Reported measurements

Experiment gives Ga0.086In0.914As (direct; n-type, n = 1-4e17 cm-3, optical absorption, 77 K) a band gap of 0.46 eV. Experiments find that InAs0.66P0.34 (direct, 300 K) has a band gap of 0.68 eV.